When Bi2Te3 is measured, the electron mobility is 0.11 m²/(V s). When InSb (zincblende, 298 K) is measured, the electron mobility is 7.8 m²/(V s). Researchers measured InSb (polycrystal, 3.6e+16 carriers per cm³, n-type, undoped, grown from In-rich melt, 300 K) and found that its electron mobility is 5.64 m²/(V s). When GaSb (zincblende, 298 K) is measured, the electron mobility is 0.4 m²/(V s).